Some typical values of the forbidden gap are 0 eV for Zr2Ir and 5.3 eV for barium zirconium oxide (BaZrO3).